Experimental results

Si (for Au, 1573 K) | experimental | solid solubility 1.2e+17 per cm³